Laboratory data

ZnFe2O4 (Fd-3m, franklinite, adiabatic) by measurement -> pressure derivative of the bulk modulus 4.4
Cd by measurement -> pressure derivative of the bulk modulus 4.9
GdSr2RuCu2O8 (tetragonal, Birch-Murnaghan fit to 32 GPa) by measurement -> pressure derivative of the bulk modulus 8.5
ZnF2 by measurement -> pressure derivative of the bulk modulus 4.7
SiO2 (α-quartz, adiabatic modulus, 298 K) by measurement -> pressure derivative of the bulk modulus 6.42
CdS by measurement -> pressure derivative of the bulk modulus 4.3
Ga2O3 (α) by measurement -> pressure derivative of the bulk modulus 5.9
HgS (powder, cinnabar) by measurement -> pressure derivative of the bulk modulus 11.1
Xe (P63/mmc, hcp, high-pressure phase) by measurement -> pressure derivative of the bulk modulus 4.9
NaCl (Fm-3m, B1) by measurement -> pressure derivative of the bulk modulus 4.8
W by measurement -> pressure derivative of the bulk modulus 3.8
Pt (Fm-3m) by measurement -> pressure derivative of the bulk modulus 5.2
PbTe by measurement -> pressure derivative of the bulk modulus 5.2
Ag (isothermal) by measurement -> pressure derivative of the bulk modulus 6.21
Al (adiabatic modulus, isothermal pressure derivative, 223 K) by measurement -> pressure derivative of the bulk modulus 4.806
Na (298 K) by measurement -> pressure derivative of the bulk modulus 3.95
Cu (298 K) by measurement -> pressure derivative of the bulk modulus 5.4
Mg12Si4O19(OH)2 (phase B) by measurement -> pressure derivative of the bulk modulus 7
Al2O3 (isothermal) by measurement -> pressure derivative of the bulk modulus 3.99
H2O (Pn-3m, ice VII, Birch-Murnaghan fit, extrapolated to zero pressure, 300 K) by measurement -> pressure derivative of the bulk modulus 4.4
KCl0.923Br0.077 (adiabatic) by measurement -> pressure derivative of the bulk modulus 5.38
ZnSe by measurement -> pressure derivative of the bulk modulus 4.4
Mg2SiO4 (Pnma, olivine, compression up to 16 GPa) by measurement -> pressure derivative of the bulk modulus 4.2
Ni by measurement -> pressure derivative of the bulk modulus 5.2
Mg by measurement -> pressure derivative of the bulk modulus 4.2
ZnO (P63mc, wurtzite) by measurement -> pressure derivative of the bulk modulus 3.6
Mg2GeO4 (Fd-3m, spinel, 298 K) by measurement -> pressure derivative of the bulk modulus 4.1
Mg2SiO4 (wadsleyite (β), adiabatic, anhydrous, 298 K) by measurement -> pressure derivative of the bulk modulus 4.3
MgF2 (adiabatic, aggregate average from single-crystal moduli) by measurement -> pressure derivative of the bulk modulus 5.05
RbCl (6-coordinated) by measurement -> pressure derivative of the bulk modulus 5.4
KF by measurement -> pressure derivative of the bulk modulus 5.38
Mg10Si3O14(OH)4 (superhydrous B) by measurement -> pressure derivative of the bulk modulus 5.1